As measured, Zr0.924Y0.076O1.962 (ceramic, fully dense, 6-8 wt% Y2O3, formula for 7 wt%, 1273 K) is found to have a thermal conductivity of 2.3 W/(m K).
As measured, Si (cubic, 500 K) is found to have a thermal conductivity of 73.6 W/(m K).
CaCO3 (calcite, 293 K) was studied experimentally, and its thermal conductivity equals 3.59 W/(m K).
As measured, Mo (fiber, 127 um diameter) is found to have a thermal conductivity of 145 W/(m K).
I (273 to 373 K) was studied experimentally, and its thermal conductivity equals 0.42 W/(m K).
As measured, Se (amorphous, 200 K) is found to have a thermal conductivity of 0.26 W/(m K).
As measured, Lu (polycrystal, 300 K) is found to have a thermal conductivity of 16 W/(m K).
Ag (273 to 373 K) was studied experimentally, and its thermal conductivity equals 422.1 W/(m K).
Al2O3 (film, cross-plane, 0.173-0.462 um film on silicon) was studied experimentally, and its thermal conductivity equals 0.72 W/(m K).
As measured, SiC (6H, semi-insulating, along c, 300 K) is found to have a thermal conductivity of 320 W/(m K).
Ag (approximate, 298 K) was studied experimentally, and its thermal conductivity equals 420 W/(m K).
Bi2Te3 (3e+17 carriers per cm³, n-type, 194 K) was studied experimentally, and its thermal conductivity equals 3 W/(m K).
As measured, Ag0.809In0.142Cd0.049 (873 K) is found to have a thermal conductivity of 90 W/(m K).
YAlO3 (along c, 298 K) was studied experimentally, and its thermal conductivity equals 13.3 W/(m K).
Si3N4 (ceramic, β, textured tape-cast, y direction of sheet, 0.5 mol% Y2O3 + 0.5 mol% Nd2O3 additives, along y) was studied experimentally, and its thermal conductivity equals 97 W/(m K).
As measured, In (solid at the melting point, 430 K) is found to have a thermal conductivity of 76 W/(m K).
SiC (ceramic, β cubic, CVD, 1600 K) was studied experimentally, and its thermal conductivity equals 34.6 W/(m K).
ThO2 (sample density 9110 kg/m3, not fully dense, 2000 K) was studied experimentally, and its thermal conductivity equals 2.5 W/(m K).
Nd2Ce2O7 (973 K) was studied experimentally, and its thermal conductivity equals 1.57 W/(m K).
As measured, SiC (ceramic, α, hot-pressed with 2 wt% BeO, 298 K) is found to have a thermal conductivity of 270 W/(m K).
KI (sample pressed at 8000 atm, 273 K) was studied experimentally, and its thermal conductivity equals 2.9 W/(m K).
As measured, Al2O3 (ceramic, 99.5% purity, 1273 K) is found to have a thermal conductivity of 7 W/(m K).
Yb (300 K) was studied experimentally, and its thermal conductivity equals 34.9 W/(m K).
Ag (fcc, 800 K) was studied experimentally, and its thermal conductivity equals 397 W/(m K).
SiO2 (amorphous, vitreous, 600 K) was studied experimentally, and its thermal conductivity equals 1.74 W/(m K).
ZrO2 (273 to 1473 K) was studied experimentally, and its thermal conductivity equals 2 W/(m K).
InP (undoped, 298 K) was studied experimentally, and its thermal conductivity equals 80 W/(m K).
As measured, Ti (P63/mmc, alpha, hcp, commercially pure) is found to have a thermal conductivity of 14.99 W/(m K).
SrHfO3 (ceramic, orthorhombic perovskite, corrected to 100% density, 298 K) was studied experimentally, and its thermal conductivity equals 5.2 W/(m K).
B4.3C (473 K) was studied experimentally, and its thermal conductivity equals 28 W/(m K).
MgAl2O4 (ceramic) was studied experimentally, and its thermal conductivity equals 15 W/(m K).
As measured, Al2O3 (ceramic, about 95% dense (3800 kg/m3), 293 K) is found to have a thermal conductivity of 29 W/(m K).